PbSO3 (scotlandite, monoclinic, calculated from X-ray cell) by measurement -> density 6.4 g/cm³
K2U6O19(H2O)11 (Pnnm, compreignacite, calculated from X-ray cell) by measurement -> density 5.1 g/cm³
CaB6O10(H2O)5 (gowerite) by measurement -> density 2 g/cm³
MnO2 (polianite (pyrolusite)) by measurement -> density 5 g/cm³
CaB2O4(H2O)3 (nifontovite) by measurement -> density 2.4 g/cm³
Ni by measurement -> density 8.8 g/cm³
Pt0.9493Ir0.0507 (polycrystal, annealed) by measurement -> density 21 g/cm³
BaTiSi3O9 (P-6c2, benitoite, calculated from X-ray cell) by measurement -> density 3.7 g/cm³
KF (cubic, 298 K) by measurement -> density 2.5 g/cm³
TiO2 (I41/amd, anatase, specific gravity of natural mineral) by measurement -> density 3.9 g/cm³
KMg3AlSi3O10F2 (fluor-phlogopite) by measurement -> density 2.9 g/cm³
AlB2 (hexagonal) by measurement -> density 3.2 g/cm³